{"formula": "B (R-3m, β-rhombohedral, along c)", "source": "measured", "electronic permittivity": 8.41}
{"formula": "TlBr (Pm-3m, CsCl type)", "source": "measured", "electronic permittivity": 5.4}
{"formula": "AgGaS2 (in the basal plane)", "source": "measured", "electronic permittivity": 5.9}
{"formula": "NaCl (Fm-3m, NaCl type)", "source": "measured", "electronic permittivity": 2.25}